Experimental results

| formula | thermal conductivity [W/(m K)], experimental |
|---|---|
| U (100 K) | 21.7 |
| Pd (298 K) | 70.4 |
| Pb (40 K) | 41.97 |
| ZrO2 (typical value) | 2 |